Niobium disulphide has a bandgap of 0 eV. It is a metal.

Cu2Sn3S7 possesses a bandgap of 0.93 eV.

Pb9As4S15 (E_g = 1.6 eV) is a semiconductor.

Consider PrSF, which has a bandgap of 2.6 eV.